Values from experiment

Q: What volume thermal expansion coefficient has been measured for C (diamond, 298 K)?
A: 2.4 10⁻⁶/K.

Q: What volume thermal expansion coefficient has been measured for C (diamond, 293 K)?
A: 3.5 10⁻⁶/K.

Q: What volume thermal expansion coefficient has been measured for Al2SiO5 (sillimanite, natural sample, 298 to 1273 K)?
A: 14.6 10⁻⁶/K.

Task: give the experimental result for Co (573 K).
Answer: volume thermal expansion coefficient 39.4 10⁻⁶/K

Task: give the experimental result for Mg2SiO4 (Pnma, forsterite, 298 K).
Answer: volume thermal expansion coefficient 25.9 10⁻⁶/K

Q: What volume thermal expansion coefficient has been measured for Li (solid at the melting point)?
A: 180 10⁻⁶/K.

Task: give the experimental result for CaAl2Si2O8 (anorthite).
Answer: volume thermal expansion coefficient 14 10⁻⁶/K

Task: give the experimental result for FeCl3 (195 to 290 K).
Answer: volume thermal expansion coefficient 50 10⁻⁶/K